Experiment gives MgAl2O4 (spinel) a density of 3.583 g/cm³.

Experiments find that Fe80P14B6 (amorphous) has a density of 7.13 g/cm³.

Experiment gives SrCO3 (Pnma, strontianite, approximate value) a density of 3.72 g/cm³.

Experiment gives H2O (amorphous, high-density amorphous ice, after pressure release, made by compressing ice Ih at 77 K) a density of 1.17 g/cm³.